Measured properties

| composition | resistivity [μΩ cm], measured |
|---|---|
| Zr0.73Mo0.27 (amorphous, film) | 155 |
| Zn (P63/mmc, hcp) | 5.5 |
| Nb0.88Ta0.12CoSb (polycrystal, 4.8e+21 carriers per cm³, half-Heusler, hot pressed, nominal composition, small amount of impurities, 298 K) | 427 |
| Ca12Al14O32 (C12A7 electride, conductivity, electron-doped, 298 K) | 1300 |
| V (Im-3m, bcc, 293 K) | 19.7 |
| Fe0.5Mn0.5 (film, γ (fcc), sputter-deposited on glass, annealed at 240 C, 298 K) | 130 |
| Ag (fine silver, 293 K) | 1.5 |
| Au (298 K) | 2.37 |
| TiB2 (298 K) | 5.88 |
| ZrN (Fm-3m, NaCl type) | 14 |
| Pu (monoclinic, 380 K) | 141.4 |
| Cs (293 K) | 20.5 |
| Ca12Al14O32 (C12A7 electride, conductivity, electron-doped electride, floating-zone grown, 300 K) | 1230 |
| Au (conductivity, phonon-limited (ideal) part, 300 K) | 2.2 |
| Pt0.647Ir0.353 (formula converted from nominal weight percent) | 36 |
| Zr (printed as conductivity, 273 K) | 41.7 |
| Al | 2.87 |
| Cu0.9378Pd0.0622 (273 K) | 6.89 |
| Sn (metallic) | 12 |
| Re (293 K) | 18.5 |
| Cd (electrical conductivity, 100 K) | 2.33 |
| Pt | 10.59 |
| As (in the basal plane, 273 K) | 23.8 |
| Al (hard-drawn, 293 K) | 2.9 |